- NaAgIn2GeS6 (monoclinic): band gap (experimental) 2.4 eV